Experimental results

Pb2Fe(TeO6)Cl (müllerite, trigonal) by measurement -> unit cell c = 8.963 Å